Values from experiment

Experiment gives HgBa2Ca4Cu5O12 (Hg-1245, annealed in oxygen flow at 300 C, underdoped) a unit cell of a = 3.85 Å, c = 22.16 Å.
Experiments find that DyCuTl (P63/mmc, CaIn2 type) has a unit cell of a = 4.59 Å, c = 7.13 Å.
Experiment gives Ba2Zn2Fe12O22 a unit cell of c = 43.6 Å.
Experiment gives Ba4In8Sb16 (orthorhombic) a unit cell of a = 10.17 Å, b = 4.52 Å, c = 19.5 Å.